Laboratory data

- Hf2InC (211 MAX phase, 298 K): thermal conductivity (experimental) 26.5 W/(m K)
- Yb0.45Fe0.13Co3.87Sb12.2 (Im-3, 3e+21 carriers per cm³, filled skutterudite, n-type, total, 300 K): thermal conductivity (experimental) 3.89 W/(m K)
- SiO2 (quartz, along c, 366.5 K): thermal conductivity (experimental) 8.4 W/(m K)
- SiO2 (amorphous, fused silica, 873.2 K): thermal conductivity (experimental) 2.4 W/(m K)
- Mg (373 K): thermal conductivity (experimental) 148 W/(m K)
- SiC (ceramic, mirror-grade, density 3.05 g/cm3): thermal conductivity (experimental) 185 W/(m K)
- Te (trigonal, along c, 373 K): thermal conductivity (experimental) 2.92 W/(m K)
- BN (hexagonal, two-dimensional (few-layer or monolayer) BN): thermal conductivity (experimental) 484 W/(m K)
- Y3Al5O12 (0.9% Nd-doped, 293 K): thermal conductivity (experimental) 10.7 W/(m K)
- In2Te3 (defect zinc blende, lattice part): thermal conductivity (experimental) 0.695 W/(m K)
- ThO2 (typical value, 873.2 K): thermal conductivity (experimental) 4.2 W/(m K)
- Al6Si2O13 (mullite, 298 K): thermal conductivity (experimental) 6.5 W/(m K)
- Ca5(PO4)3F (fluorapatite): thermal conductivity (experimental) 2 W/(m K)
- C (Fd-3m, film, diamond, polycrystalline, microwave plasma CVD): thermal conductivity (experimental) 1600 W/(m K)
- V5Al8: thermal conductivity (experimental) 8.54 W/(m K)
- AlN (manufacturer's data): thermal conductivity (experimental) 170 W/(m K)
- Cu (Fm-3m, fcc, 293 K): thermal conductivity (experimental) 390 W/(m K)
- Al2O3 (corundum, 1273 K): thermal conductivity (experimental) 3.98 W/(m K)
- W (900 K): thermal conductivity (experimental) 120.2 W/(m K)
- Sb (273 K): thermal conductivity (experimental) 26 W/(m K)
- Ca2FeMoO6 (perovskite, 1250 K): thermal conductivity (experimental) 3.2 W/(m K)
- KCl (Fm-3m, 300 K): thermal conductivity (experimental) 6.7 W/(m K)
- CoSi (298 K): thermal conductivity (experimental) 13 W/(m K)
- MgAl2O4 (ceramic, spinel, sintered, 3-10% porosity, 1273 K): thermal conductivity (experimental) 5.44 W/(m K)
- Nb2AlC (211 MAX phase, 298 K): thermal conductivity (experimental) 29 W/(m K)
- Gd2Zr2O7 (Fd-3m, ceramic, pyrochlore, approximate value, 973 K): thermal conductivity (experimental) 1.6 W/(m K)
- TiO2 (P42/mnm, rutile, in the basal plane, 5 K): thermal conductivity (experimental) 265 W/(m K)
- Ba8Ga15.89Cu0.003Sn30.11 (I-43m, clathrate-VIII, p-type, 298 K): thermal conductivity (experimental) 0.7 W/(m K)
- W (polycrystal, 600 K): thermal conductivity (experimental) 139 W/(m K)
- Ti2AlN (211 MAX phase, lattice part, 298 K): thermal conductivity (experimental) 31 W/(m K)
- Cu (commercially pure, at 60% of melting temperature): thermal conductivity (experimental) 375 W/(m K)
- TiO2 (tetragonal, 978 K): thermal conductivity (experimental) 3.8 W/(m K)